Nb (bcc, 298 K) by measurement -> resistivity 14 μΩ cm
As (α, 273 K) by measurement -> resistivity 26 μΩ cm
Cu (annealed, 373 K) by measurement -> resistivity 2.28 μΩ cm
Zr (293 K) by measurement -> resistivity 44 μΩ cm
Cs (printed as conductivity, 273 K) by measurement -> resistivity 17.9 μΩ cm
AuIn2 (273 K) by measurement -> resistivity 6.3 μΩ cm
Sm (R-3m, α, 298 K) by measurement -> resistivity 88 μΩ cm
Re (1373 K) by measurement -> resistivity 80.5 μΩ cm
Pt (293 K) by measurement -> resistivity 11.111 μΩ cm
Fe (773 K) by measurement -> resistivity 54 μΩ cm
Pd81Si19 (amorphous, glassy, DC) by measurement -> resistivity 80 μΩ cm
Al (293 K) by measurement -> resistivity 2.67 μΩ cm
Ag (Fm-3m, fcc, 298 K) by measurement -> resistivity 1.61 μΩ cm
Ir (Fm-3m, fcc, 273 K) by measurement -> resistivity 5.3 μΩ cm
Al (78.2 K) by measurement -> resistivity 0.229 μΩ cm
Al (sample prepared by melting, not pressed powder, 298 K) by measurement -> resistivity 2.9 μΩ cm
Na (electrical conductivity, 300 K) by measurement -> resistivity 4.55 μΩ cm
Au (77 K) by measurement -> resistivity 0.45 μΩ cm
Y (P63/mmc, hcp, 1273 K) by measurement -> resistivity 190.6 μΩ cm
TiC0.72 (298 K) by measurement -> resistivity 131 μΩ cm
TiN (cubic fcc) by measurement -> resistivity 25 μΩ cm
Mn3B4 (293 K) by measurement -> resistivity 62 μΩ cm
Ni (Fm-3m, film, fcc, electrodeposited, Watts bath pH 3.0 at 55 C, columnar grains) by measurement -> resistivity 7.76 μΩ cm
Cu (fcc, conductivity, maximum for Cu-ETP-1 or Cu-OF-1 grade, 293 K) by measurement -> resistivity 1.707 μΩ cm